composition	saturation magnetisation (lab-measured) [T]
Mg0.475Cr0.4Fe0.65O2.05 (nominal composition 47.5MgO-20Cr2O3-32.5Fe2O3 mol%)	0.0381
Gd0.6Yb0.7Y1.7Ga1Fe4O12 (Ia-3d, film, garnet, 4 um thick film)	0.015
MnFe2O4 (Fd-3m, spinel, low temperature, approximate value)	0.7
Eu0.69Tb0.01Y2.3Ga1.15Fe3.85O12 (film, garnet, 2.47 um thick film)	0.0185
MgFe2O4 (Fd-3m, spinel, 298 K)	0.138
Fe (bcc, 0 K)	2.2
Y3Fe5O12 (film, sputtered and annealed 180-220 nm film, probably at room temperature)	0.1
Fe (Im-3m, alpha, bcc, 1.2 K)	2.22